{"formula": "Sm2O3 (298 K)", "source": "measured", "heat capacity [J/(mol K)]": 115.8}